Reported measurements

When Na8KSi9O18(OH)9(H2O)19 (megacyclite) is measured, the monoclinic angle β is 94 °.
Researchers measured NaMgAl5(PO4)4(OH)6(H2O)2 (matioliite) and found that its monoclinic angle β is 111 °.
When VO(SO4)(H2O)5 (minasragrite) is measured, the monoclinic angle β is 111 °.
When CaRb2P2O7 is measured, the monoclinic angle β is 105 °.
When In4(P2S6)3 (monoclinic, low-temperature, setting with a and c interchanged) is measured, the monoclinic angle β is 108 °.
When KOH (monoclinic, phase below 248 C) is measured, the monoclinic angle β is 104 °.
Researchers measured K3Ti8O17 and found that its monoclinic angle β is 95 °.
Researchers measured GdAl3(BO3)4 and found that its monoclinic angle β is 90 °.
Researchers measured NaVO3 (monoclinic) and found that its monoclinic angle β is 109 °.
When Al2Si2O5(OH)4 (dickite, approximate) is measured, the monoclinic angle β is 97 °.
When PrB9O13(OH)4(H2O) is measured, the monoclinic angle β is 90 °.
Researchers measured Cs0.94(NH4)0.06H2PO4 (monoclinic, paraelectric, 298 K) and found that its monoclinic angle β is 108 °.
Researchers measured NdMn7O12 (monoclinic perovskite-like) and found that its monoclinic angle β is 91 °.
Researchers measured MnBr2(H2O)4 (monoclinic, 298 K) and found that its monoclinic angle β is 100 °.
When Ca2MgAl2(SiO4)(Si2O7)(OH)2(H2O) (pumpellyite-(Mg)) is measured, the monoclinic angle β is 97 °.
Researchers measured Ni(UO2)2(AsO3)2(H2O)7 (dymkovite) and found that its monoclinic angle β is 100 °.
Researchers measured InTeI (monoclinic) and found that its monoclinic angle β is 94 °.
When Mn3Si2O5(OH)4 (powder, caryopilite 1M, natural mineral, subcell of modulated structure) is measured, the monoclinic angle β is 105 °.
When (PbS)1.12VS2 (monoclinic misfit layer, VS2 sublattice) is measured, the monoclinic angle β is 99 °.
When Li0.24PbTiS3 (lithium-intercalated PbTiS3, monoclinic) is measured, the monoclinic angle β is 98 °.
When Al(OH)3 (gibbsite) is measured, the monoclinic angle β is 94 °.
When Li3TiF6 (β (β-Li3VF6 type)) is measured, the monoclinic angle β is 96 °.
Researchers measured Pb5(CrO4)2(PO4)2(H2O) (embreyite) and found that its monoclinic angle β is 103 °.
Researchers measured Al2(OH)4SO4(H2O)7 (aluminite) and found that its monoclinic angle β is 110 °.